Reported measurements

- PbSr2CuO5 (film, Pb-1201, unspecified oxygen excess, epitaxial film on LaAlO3): superconducting temperature (experimental) 40 K
- Ba4BiPb2TlO12 (ceramic, zero resistance): superconducting temperature (experimental) 9.8 K
- La0.99Gd0.01 (approximate value): superconducting temperature (experimental) 1 K
- Fe3Si5Y2 (tP40 (Fe3Sc2Si5 type)): superconducting temperature (experimental) 2.4 K
- Nb3Ge: superconducting temperature (experimental) 23 K
- La1.85Ca0.15CuO4 (onset): superconducting temperature (experimental) 22 K
- CsC4 (dense phase from high-pressure synthesis): superconducting temperature (experimental) 6 K
- Be22Re: superconducting temperature (experimental) 9 K